Reported measurements

[measured] (H3O)2Cu(UO2)2(SiO4)2(H2O)2 (P-1, cuprosklodowskite): density = 3.85 g/cm³
[measured] FeO(OH) (goethite): density = 4.3 g/cm³
[measured] BeAlSiO4(OH) (euclase, specific gravity of mineral): density = 3.1 g/cm³
[measured] DyFeO3 (perovskite, from unit-cell volume): density = 7.82 g/cm³
[measured] MoO2.4F0.6 (Pm-3m, ReO3 type): density = 4.27 g/cm³
[measured] Ge: density = 5.37 g/cm³
[measured] CaCeF6 (hexagonal, X-ray density): density = 5.01 g/cm³
[measured] Hf2Be17: density = 4.78 g/cm³
[measured] S (293 K): density = 2.05 g/cm³
[measured] TeCl4 (monoclinic, 298 K): density = 3 g/cm³
[measured] H2SeO4 (288 K): density = 3.004 g/cm³
[measured] KAlSi3O8 (orthoclase, listed as specific gravity): density = 2.56 g/cm³
[measured] CaMgSi2O6 (C2/c, diopside, specific gravity, natural gem mineral): density = 3.29 g/cm³
[measured] CdTe (300 K): density = 5.86 g/cm³
[measured] P (Cmce, black phosphorus, approximate): density = 2.7 g/cm³
[measured] Sb (293 K): density = 6.6 g/cm³